| formula | unit cell, measured |
|---|---|
| ZrC | a = 4.694 Å |
| NbS2 (hexagonal) | a = 3.31 Å, c = 11.89 Å |